Eg(Li₂BaGeS₄) = 3.66 eV.

With a band gap of about 3.64 eV, Li₂La₂Ti₃O₁₀ is a wide-gap material.